Measured properties

According to lab measurements, Sn (heat of sublimation at 25 C, 298 K) has a cohesive energy of 302.3 kJ/mol.
In the laboratory, LiAlH4 (atomisation enthalpy at 298 K, 298.15 K) shows a cohesive energy of 1472.7 kJ/mol.
According to lab measurements, Ba (standard enthalpy of atomization) has a cohesive energy of 179 kJ/mol.
According to lab measurements, Y (enthalpy of atomization from standard state, 298 K) has a cohesive energy of 423 kJ/mol.
In the laboratory, Yb (fcc, sublimation enthalpy, 298 K) shows a cohesive energy of 152.6 kJ/mol.
In the laboratory, Zr (enthalpy of atomization) shows a cohesive energy of 605 kJ/mol.
In the laboratory, Ho (standard enthalpy of atomization, 298 K) shows a cohesive energy of 300.8 kJ/mol.
In the laboratory, Y (atomisation enthalpy at 298 K from standard-state element, 298 K) shows a cohesive energy of 424.7 kJ/mol.
According to lab measurements, Ti (enthalpy of atomization at 298 K, from standard state, 298 K) has a cohesive energy of 469.9 kJ/mol.
In the laboratory, Fe (standard enthalpy of atomization at 298 K, 298 K) shows a cohesive energy of 418 kJ/mol.
In the laboratory, Sn (standard enthalpy of atomization, 298 K) shows a cohesive energy of 302 kJ/mol.
According to lab measurements, Li has a cohesive energy of 158 kJ/mol.
According to lab measurements, Eu (standard enthalpy of atomisation from the element's standard state, not 0 K energy) has a cohesive energy of 175 kJ/mol.
According to lab measurements, Si (enthalpy of atomization) has a cohesive energy of 450 kJ/mol.
According to lab measurements, Ga (atomisation enthalpy) has a cohesive energy of 286 kJ/mol.
According to lab measurements, CsCl has a cohesive energy of 648 kJ/mol.